Some typical values of the band gap are 0 eV for SnMo6S6Se2 and 2.05 eV for Mg2SnS4.